NbB2 (mean coefficient, along a) by measurement -> linear thermal expansion coefficient 7.3 10⁻⁶/K
MgO (magnesia) by measurement -> linear thermal expansion coefficient 11 10⁻⁶/K
Al2O3 (ceramic, typical value, 773 K) by measurement -> linear thermal expansion coefficient 7 10⁻⁶/K
MgAl2O4 (Fd-3m, spinel, 298 to 1773 K) by measurement -> linear thermal expansion coefficient 9.2 10⁻⁶/K
Al2O3 (ceramic, 99.5% alumina, 298 to 573 K) by measurement -> linear thermal expansion coefficient 6 10⁻⁶/K
SiO2 (quartz, along c, 223 to 298 K) by measurement -> linear thermal expansion coefficient 6.2 10⁻⁶/K
SiC (P63mc, 6H, along c) by measurement -> linear thermal expansion coefficient 4.7 10⁻⁶/K
TiC (273 to 1673 K) by measurement -> linear thermal expansion coefficient 8.3 10⁻⁶/K
MgO (2273 K) by measurement -> linear thermal expansion coefficient 17 10⁻⁶/K
(La0.8Sr0.2)0.95FeO3 (ceramic, perovskite, oxygen-deficient (3-delta), 298 to 1273 K) by measurement -> linear thermal expansion coefficient 12 10⁻⁶/K
YbB6 (mean from 293 K to between 773 and 1073 K, 293 K) by measurement -> linear thermal expansion coefficient 5.8 10⁻⁶/K
Al2O3 (along c, 1200 K) by measurement -> linear thermal expansion coefficient 8.8 10⁻⁶/K
Ir (fcc) by measurement -> linear thermal expansion coefficient 6.8 10⁻⁶/K
LiSrGaF6 (P-31c, colquiriite, Cr3+-doped, along a) by measurement -> linear thermal expansion coefficient 12 10⁻⁶/K
Al2O3 (ceramic, 413 K) by measurement -> linear thermal expansion coefficient 7.1 10⁻⁶/K
HfB2 (along a, 300 to 1000 K) by measurement -> linear thermal expansion coefficient 6.4 10⁻⁶/K